Values from experiment

| compound | Debye temperature [K], experimental |
|---|---|
| Cu (low temperature limit) | 343 |
| Ti (high-temperature value, from about a third of theta to theta, resistivity) | 342 |
| ZnTe | 220 |
| Pu0.98Ga0.02 (δ, fcc, Ga-stabilized; from force-constant fit to measured phonon frequencies) | 115 |
| KCl (from elastic constants, elastic) | 224 |
| Si (near 0 K, from T^3 law, calorimetric) | 636 |
| Mo4O11 (η, calorimetric) | 335 |
| Os (limit T to 0 K, calorimetric) | 467 |